Laboratory data

Experiments find that Pb3(CO3)2(OH)2 (hydrocerussite, 298 K) has a density of 6.8 g/cm³.
Experiment gives Al (polycrystal, commercial hard-drawn, 293 K) a density of 2.7 g/cm³.
Experiments find that CsAl4Be4B11O25(OH)4 (rhodizite) has a density of 3.4 g/cm³.
Experiments find that BeSeO4(H2O)4 (orthorhombic) has a density of 2 g/cm³.
Experiment gives RbCd4Ga5Se12 (hexagonal axes, rhombohedral, calculated from X-ray cell) a density of 5.2 g/cm³.
Experiments find that Pb3Bi2S6 (Cmcm, lillianite, calculated from X-ray cell) has a density of 7.1 g/cm³.
Experiments find that SiC (powder, β) has a density of 3.2 g/cm³.
Experiment gives Sn (I41/amd, white (tetragonal), 298 K) a density of 7.3 g/cm³.
Experiments find that ZnAl2S4 (Fd-3m, spinel, calculated from lattice parameter) has a density of 3.3 g/cm³.
Experiment gives Ba0.995La0.00333TiO3 (powder, tetragonal, X-ray density) a density of 6 g/cm³.
Experiments find that Al(UO2)3(PO4)2(OH)3(H2O)5.5 (mundite, X-ray density from unit cell) has a density of 4.3 g/cm³.
Experiments find that H2O (C2/c, ice V, metastable at atmospheric pressure, 110 K) has a density of 1.2 g/cm³.
Experiment gives RbAg4I5 a density of 5.4 g/cm³.
Experiments find that Cu2S (rhombic, 288 to 298 K) has a density of 5.6 g/cm³.
Experiment gives KClO4 (orthorhombic) a density of 2.5 g/cm³.
Experiments find that Ca (initial density of shock-test sample) has a density of 1.5 g/cm³.